## SiC (ceramic, hot-pressed)
Lab-measured results
Young's modulus: 425 GPa

## Ni (film, electroplated, as deposited)
Lab-measured results
Young's modulus: 210 GPa

## Ca5(PO4)3OH (ceramic, hydroxyapatite, dense, sintered at atmospheric pressure)
Lab-measured results
Young's modulus: 109 GPa

## Cu
Lab-measured results
Young's modulus: 129 GPa